Values from experiment

## Cu2ZnSnS4 (film, 3d3/2; pulsed laser deposited, annealed, for Sn)
Experimental results
core-level binding energy: 495 eV

## Hf (3p1/2, for Hf)
Experimental results
core-level binding energy: 2365 eV

## Li2S (film, 2p, component of mixed surface layer on Li, LiPF6 electrolyte, for S)
Experimental results
core-level binding energy: 160.5 eV

## CoSb3 (3d5/2, for Sb)
Experimental results
core-level binding energy: 528.1 eV

## PbZrO3 (film, O 1s, lower-energy component of two, film not fully crystallised, for O)
Experimental results
core-level binding energy: 529.6 eV

## RbI (3s1/2, for Rb)
Experimental results
core-level binding energy: 321.1 eV

## Li2Si2O5 (polycrystal, monoclinic, Si 2p, recovered after crystallization at 2.5 GPa, for Si)
Experimental results
core-level binding energy: 102.56 eV

## BaO (3d5/2, for Ba)
Experimental results
core-level binding energy: 777.9 eV

## Sr (4p1/2, for Sr)
Experimental results
core-level binding energy: 21.3 eV

## YBa2Cu3O7 (2p3/2, for Cu)
Experimental results
core-level binding energy: 933.7 eV

## Sb2Te3 (film, Sb 3d, lower-energy peak of doublet, Te/Sb2Te3 film, for Sb)
Experimental results
core-level binding energy: 528.8 eV

## Pb (5d5/2, for Pb)
Experimental results
core-level binding energy: 17.6 eV

## Na2S (S 2p3/2, discharge product in carbon-sulfur cathode, for S)
Experimental results
core-level binding energy: 160 eV

## TaC0.90 (disordered, 4f7/2, for Ta)
Experimental results
core-level binding energy: 23.38 eV

## Pb (4f7/2, for Pb)
Experimental results
core-level binding energy: 136.4 eV

## Y (3s, for Y)
Experimental results
core-level binding energy: 392 eV

## Ag2O (O 1s, average of database entries, for O)
Experimental results
core-level binding energy: 529.6 eV

## Li2CO3 (C 1s, for C)
Experimental results
core-level binding energy: 290 eV

## LiF (2s, relative to valence band top, for F)
Experimental results
core-level binding energy: 23.7 eV

## C3N4 (powder, graphitic, C 1s, sp2 C in N-C=N, nanosheets, for C)
Experimental results
core-level binding energy: 288.2 eV

## Cs11O3Rb7 (3p1/2, for Rb)
Experimental results
core-level binding energy: 248.9 eV

## Sm2O3 (3d3/2, relative to vacuum level, for Sm)
Experimental results
core-level binding energy: 1117.6 eV

## HgS (black, 2p3/2, ref Au 4f7/2 84.0 eV, for S)
Experimental results
core-level binding energy: 161.6 eV

## YBa2Cu3O7 (1s, Cu-Ba chain oxygen component, for O)
Experimental results
core-level binding energy: 528 eV